composition, source, unit cell
"Dy (α′, orthorhombic, phase stable below 86 K)", measured, "a = 3.6 Å, b = 6.18 Å, c = 5.68 Å"